Experimental results

Co77Cr23 (P63/mmc, film, hcp, 100 nm thick film, 298 K) by measurement -> saturation magnetisation 0.402 T
Ni0.8Fe0.2 by measurement -> saturation magnetisation 1 T
Eu2ErGa0.66Fe4.34O12 by measurement -> saturation magnetisation 0.0244 T
EuO (extrapolated to 0 K, 0 K) by measurement -> saturation magnetisation 2.4 T
CuFe2O4 (depends on heat treatment, 298 K) by measurement -> saturation magnetisation 0.17 T
Co70.5Fe4.5Si10B15 (amorphous) by measurement -> saturation magnetisation 0.85 T
Ni (0 K) by measurement -> saturation magnetisation 0.64 T
ErFeO3 (weak ferromagnetism of canted antiferromagnet, along easy axis, along c, 298 K) by measurement -> saturation magnetisation 0.0081 T
Fe3O4 (magnetite, inverse spinel) by measurement -> saturation magnetisation 0.666 T
Gd17.5Tb6.5Fe76 (amorphous, film, as deposited, 292 nm thick, Al coated) by measurement -> saturation magnetisation 0.0754 T
Y1.29Ca0.75Sm0.4Lu0.56Fe4.25Ge0.75O12 (film, garnet, 0.63 um LPE film on Gd3Ga5O12, nominal rare-earth content from melt) by measurement -> saturation magnetisation 0.0434 T
Ni (Fm-3m, fcc) by measurement -> saturation magnetisation 0.628 T
Co0.8Cr0.2 (P63/mmc, film, hcp) by measurement -> saturation magnetisation 0.503 T
MnFe2O4 (298 K) by measurement -> saturation magnetisation 0.49 T
Sm2Fe17N3 (slightly nitrogen-deficient, N3-delta, 373 K) by measurement -> saturation magnetisation 1.38 T
Y1.6Ca1.4Fe3.9V0.7In0.4O12 (Ia-3d, ceramic, garnet) by measurement -> saturation magnetisation 0.09 T
Sm2Co15Mn2 (from emu/g using estimated density, 15 kOe maximum field, 300 K) by measurement -> saturation magnetisation 1.23 T
Co0.9Fe0.1 (bulk alloy, saturation flux density Bs) by measurement -> saturation magnetisation 1.9 T
Fe (Im-3m, bcc, 298 K) by measurement -> saturation magnetisation 2.15 T
MgFe2O4 by measurement -> saturation magnetisation 0.19 T
Gd2Co17 (R-3m, Th2Zn17 type, 298 K) by measurement -> saturation magnetisation 0.76 T
MnAl (L1_0, 298 K) by measurement -> saturation magnetisation 0.704 T
MnFe2O4 (Fd-3m, film, spinel, epitaxial on MgO, alternating-target laser ablation, inversion 35%) by measurement -> saturation magnetisation 0.45 T
Fe (298 K) by measurement -> saturation magnetisation 2.149 T